Values from experiment

compound	diffusion prefactor D0 (experimental) [cm²/s]
Mo0.85W0.15 (for W, 1773 to 2473 K)	1.4
Fe0.913Cr0.087 (for Fe, 953 to 1093 K)	3.3
Pt (for Pt)	0.3
Hf (α, for N, 823 to 1173 K)	0.024
Fe0.247Ni0.753 (polycrystal, for Fe, 1258 to 1578 K)	20.28
Ge (for P, 1000 to 1200 K)	1.3
Cu2O (for Ag, 1073 to 1323 K)	0.006
Ti (polycrystal, beta, low-energy term of two-exponential fit, for Ti, 1173 to 1813 K)	0.000358
Al (polycrystal, for Pr, 793 to 903 K)	3.58e-07
Fe (Im-3m, ferrite (bcc), for V)	0.61
Si (for Al)	4.8
Pt (chemical diffusion, 0-14.9 at% Ni, for Ni, 1316 to 1674 K)	0.00079
Ag (dilute impurity diffusion, for Pb)	0.22
Cu (electrolytic copper, for H, 543 to 923 K)	0.011
NaCl (natural crystals, volume diffusion probable, for He, 298 to 420 K)	0.028
Si (substitutional diffusion, intrinsic, for Si)	560
Si (neutral vacancy term, for B)	0.037
Ti (polycrystal, β, first (high-Q) term of two-exponential fit, for P, 1218 to 1873 K)	5
Cu (for Zn)	0.78
V (bcc, for D)	0.00038
Fe (interdiffusion, 0 at.% Zn, for Zn, 1068 to 1169 K)	60
KCl (for Cl, 833 to 1023 K)	61
Fe (γ, for Zn, 1289 to 1425 K)	0.62
Ti (polycrystal, β, first of two Arrhenius terms, for V, 1173 to 1818 K)	0.00031
Au (dilute, for Pt)	0.095
Si (positive-defect contribution to intrinsic diffusivity, for Al)	2480
Fe (Im-3m, α, bcc, paramagnetic range, for Fe)	1.77
GaAs (with Q = 3.53 eV, for Cr)	85300
CuZn (β-brass, effective value, ordered, long-range order 0.79-0.96, for Zn, 537 to 649 K)	163
Ti (dilute, for Ni, 1203 to 1523 K)	0.0092
LaF3 (for F, 273 to 503 K)	0.00071
Fe2O3 (R-3c, α-alumina structure, for O)	2.04